Reported measurements

compound, source, unit cell
PdGe (MnP type), measured, "a = 6.258 Å, b = 5.781 Å, c = 3.481 Å"
"PbFe12O19 (P63/mmc, magnetoplumbite)", measured, "a = 5.873 Å, c = 23.007 Å"
NdCl3(H2O)6 (298 K), measured, b = 6.6 Å
"Pb0.7117Bi0.2883 (P63/mmc, epsilon, hcp (A3), 293 K)", measured, a = 3.508 Å